Reported measurements

According to lab measurements, NiO (nonstoichiometric Ni1-xO) has a melting point of 1957 °C. According to lab measurements, ThSiO4 (P21/c, β (huttonite, monazite type), incongruent (peritectic)) has a melting point of 1975 °C. According to lab measurements, PuF6 has a melting point of 51.6 °C. In the laboratory, GdI3 shows a melting point of 929 °C. According to lab measurements, TiSi2 (rhombic) has a melting point of 1470 °C. In the laboratory, NbC (cubic, maximum of the carbide's melting curve) shows a melting point of 3500 °C. According to lab measurements, K has a melting point of 60 °C. In the laboratory, InCdCl3 (β) shows a melting point of 369 °C.